{"formula": "TaC0.98 (polycrystal, 298 K)", "source": "measured", "Young's modulus [GPa]": 567}
{"formula": "Ag0.6Pd0.4", "source": "measured", "Young's modulus [GPa]": 134}
{"formula": "NaCl (along [100], 293 K)", "source": "measured", "Young's modulus [GPa]": 44}
{"formula": "Be (metal wire)", "source": "measured", "Young's modulus [GPa]": 300}
{"formula": "Re (hcp, approximate, worked material)", "source": "measured", "Young's modulus [GPa]": 460.91}
{"formula": "Re (hexagonal)", "source": "measured", "Young's modulus [GPa]": 463}
{"formula": "Ti0.978Nb0.022 (polycrystal, water-quenched after 24 h at 900 C, 298 K)", "source": "measured", "Young's modulus [GPa]": 108}
{"formula": "TiN (Fm-3m, film, NaCl type, vacuum-arc coating, 1.0 kV pulsed bias, compressively stressed)", "source": "measured", "Young's modulus [GPa]": 404}
{"formula": "Pd", "source": "measured", "Young's modulus [GPa]": 117.2}
{"formula": "Co (P63/mmc, α, hcp)", "source": "measured", "Young's modulus [GPa]": 203}
{"formula": "Te (helical chain, in the basal plane, 300 K)", "source": "measured", "Young's modulus [GPa]": 24}
{"formula": "Si3N4 (ceramic, pressureless sintered, 298 K)", "source": "measured", "Young's modulus [GPa]": 275}
{"formula": "Si3N4 (ceramic, hot isostatically pressed, dense)", "source": "measured", "Young's modulus [GPa]": 290}
{"formula": "Pt (293 K)", "source": "measured", "Young's modulus [GPa]": 172}
{"formula": "Ag (polycrystal, cold-drawn)", "source": "measured", "Young's modulus [GPa]": 77}
{"formula": "Sn (polycrystal, rolled)", "source": "measured", "Young's modulus [GPa]": 46.6}
{"formula": "Ni (along [111], 298 K)", "source": "measured", "Young's modulus [GPa]": 294}
{"formula": "Al2O3 (polycrystal, typical average value, 298 K)", "source": "measured", "Young's modulus [GPa]": 380}
{"formula": "Ta (polycrystal, 99.96% purity, vacuum-recrystallized, 293 K)", "source": "measured", "Young's modulus [GPa]": 186}
{"formula": "Si3N4 (ceramic, β, 0.4% porosity, sintered with 5 wt% Yb2O3, 298 K)", "source": "measured", "Young's modulus [GPa]": 317}
{"formula": "Fe3C (cementite, sample contained some Mn, along [001])", "source": "measured", "Young's modulus [GPa]": 213}
{"formula": "Ti (polycrystal, typical value, 298 K)", "source": "measured", "Young's modulus [GPa]": 110}
{"formula": "Ge (Fd-3m, diamond, along [111], 298 K)", "source": "measured", "Young's modulus [GPa]": 155.5}
{"formula": "Cu0.697Al0.303 (γ, cubic with 52 atoms, 15.6 wt% Al, 293 K)", "source": "measured", "Young's modulus [GPa]": 200.06}